Experimental results

[experimental] YBa2Cu3O7 (Y-O(3), for Y-O): bond length = 2.42 Å
[experimental] Na2AuBi (orthorhombic Na2AuBi type, shorter of two Na-Au distances, for Na-Au): bond length = 3.412 Å
[experimental] K2ZrF6 (for Zr-F): bond length = 2.126 Å
[experimental] CsH2PO3(H3PO3) (β, mean over the coordination polyhedron, for Cs-O): bond length = 3.31 Å
[experimental] BaHCr2PO10(H2O) (Cr(2), non-bridging O, for Cr-O): bond length = 1.616 Å
[experimental] Si (amorphous, film, hydrogenated a-Si:H, 35-40 at% H, glow discharge at 300 K, for Si-Si): bond length = 2.375 Å
[experimental] PtBi2 (h1, pyrite type, for Bi-Bi, 298 K): bond length = 3 Å
[experimental] SeO3 (cyclic tetramer, ring oxygen, second of two, for Se-O): bond length = 1.8 Å
[experimental] Ga3Cl7 (bridging bond in M2X7 anion, for Ga-Cl): bond length = 2.3 Å
[experimental] BaBiO3 (perovskite, mean, octahedral Bi2 (Bi5+) site, for Bi-O): bond length = 2.12 Å
[experimental] RbBr (cation-anion distance, half the cubic cell edge, for Rb-Br): bond length = 3.42 Å
[experimental] Zn3GaAs(B6O12) (boralite, metal site shared by Zn and Ga, for (Zn,Ga)-As): bond length = 2.299 Å
[experimental] HgIn2S4 (Fd-3m, spinel, for Hg-S): bond length = 2.59 Å
[experimental] Fe3(PO4)2(H2O)8 (vivianite, Fe pair in edge-sharing octahedra, for Fe-Fe, along b): bond length = 2.84 Å
[experimental] Ag (for Ag-Ag): bond length = 2.88 Å
[experimental] Zn3GaP(B6O12) (boralite, metal site shared by Zn and Ga, for (Zn,Ga)-P): bond length = 2.202 Å
[experimental] LiBr (rock salt, for Li-Br): bond length = 2.75 Å
[experimental] La2Zr2O7 (Fd-3m, pyrochlore, 6-fold Zr, for Zr-O): bond length = 2.09 Å
[experimental] Er (P63/mmc, A3 (hcp), shorter of two near-neighbour distances, for Er-Er, 298 K): bond length = 3.468 Å
[experimental] CsBi4Te6 (C2/m, for Bi-Bi): bond length = 3.238 Å
[experimental] NaCl (face-centered cubic alkali halide, for Na-Cl): bond length = 2.81 Å
[experimental] NbSe3 (P21/m, NbSe3 type, monoclinic, Nb III-Se(5), cap, for Nb-Se): bond length = 2.738 Å
[experimental] ICl (α, longer of two inequivalent I-Cl bonds, for I-Cl): bond length = 2.44 Å
[experimental] Rh (Fm-3m, fcc, for Rh-Rh): bond length = 2.68 Å
[experimental] MnS (six-coordinate structure, for Mn-S): bond length = 2.61 Å
[experimental] CaB2Si2O8 (mean Si-O distance in the silicate tetrahedra, for Si-O): bond length = 1.619 Å
[experimental] SeF3NbF6 (Se2 site, short bond, for Se-F): bond length = 1.73 Å
[experimental] Se(SCN)2 (Pnma, orthorhombic, for Se-S): bond length = 2.21 Å
[experimental] Mg2SiO4 (Fd-3m, spinel, average, for Mg-O): bond length = 2.07 Å
[experimental] Al2O3 (corundum, mean over octahedral site, for Al-O): bond length = 1.91 Å
[experimental] Ho7PtI12 (R-3, shortest of several Ho-I distances, for Ho-I, 293 K): bond length = 3.0925 Å
[experimental] SnCl2(H2O)2 (for Sn-Cl): bond length = 2.59 Å